Measurements on C (amorphous, film, a-C, approximate, hydrogen-free, considerable sp2 content, cathodic vacuum arc without filtering) yield a Young's modulus of 360 GPa.

By experiment, one obtains for Cu0.992Mg0.008 (polycrystal, 87% cold drawn) a Young's modulus of 135.3 GPa.

By experiment, one obtains for Te a Young's modulus of 43 GPa.

Measurements on Nb yield a Young's modulus of 93.1 GPa.

Measurements on Ni (polycrystal, annealed, commercial purity) yield a Young's modulus of 200 GPa.

Measurements on Zn (maximum over directions, along 70.2 deg from c) yield a Young's modulus of 123.86 GPa.

Measurements on Ti0.8619Cr0.1381 (polycrystal, β (bcc), VRH average of measured single-crystal constants) yield a Young's modulus of 90.8 GPa.

Measurements on Zn (hcp, in the basal plane) yield a Young's modulus of 109 GPa.

Measurements on B4C (whisker) yield a Young's modulus of 483 GPa.

By experiment, one obtains for Hf (polycrystal, crystal bar, 0.72% Zr, vacuum annealed) a Young's modulus of 138 GPa.

Measurements on Ti3AlC2 (polycrystal, 312 MAX phase, 298 K) yield a Young's modulus of 260 GPa.

By experiment, one obtains for Zn (polycrystal, textured rolled sheet, 2.27 mm thick, along rolling direction) a Young's modulus of 80.41 GPa.

By experiment, one obtains for Al a Young's modulus of 67.3 GPa.

Measurements on Mo yield a Young's modulus of 345 GPa.

By experiment, one obtains for Cu (polycrystal, cold-rolled) a Young's modulus of 124.1 GPa.

By experiment, one obtains for LiAlSiO4 (β, from measured elastic compliances, 1/s33, along c) a Young's modulus of 67.1 GPa.

By experiment, one obtains for Co (hcp, average) a Young's modulus of 207 GPa.

By experiment, one obtains for Ca5(PO4)3F (powder, apatite, natural mineral, isotropic compact, extrapolated from high pressure to full density) a Young's modulus of 120 GPa.

Measurements on TiB2 (ceramic, 6.0 um grains, density 4.46 g/cm3) yield a Young's modulus of 563 GPa.

Measurements on B2O3 (amorphous) yield a Young's modulus of 17.5 GPa.

Measurements on SiC (ceramic, liquid-phase-sintered) yield a Young's modulus of 420 GPa.

Measurements on SiC (film, polycrystalline, (110)-textured columnar grains) yield a Young's modulus of 349 GPa.

By experiment, one obtains for Fe (polycrystal, polycrystalline average) a Young's modulus of 210 GPa.

Measurements on Te yield a Young's modulus of 47 GPa.

Measurements on VB2 yield a Young's modulus of 510 GPa.

By experiment, one obtains for MgAl2O4 (Fd-3m, ceramic, spinel, sintered, about 5% porosity) a Young's modulus of 238 GPa.

Measurements on Pd (cold worked) yield a Young's modulus of 117 GPa.

Measurements on Cu (polycrystal) yield a Young's modulus of 114 GPa.

By experiment, one obtains for AlN (P63mc, ceramic, wurtzite) a Young's modulus of 310 GPa.

Measurements on SiO2 (amorphous, film, thermal wet-grown oxide) yield a Young's modulus of 75 GPa.

Measurements on CaMgSi2O6 (C2/c, polycrystal, diopside, quasi-isotropic average) yield a Young's modulus of 165 GPa.

By experiment, one obtains for Mg85Y10Cu5 (amorphous) a Young's modulus of 44 GPa.